Experimental results

- Mg (hexagonal, in the basal plane, 273 K): resistivity (measured) 4.2 μΩ cm